The conduction band of LiGaSiS4 lies approximately 4.11 eV above its valence band.

What is the band gap of AgGaGeS4? It is 2.8 eV.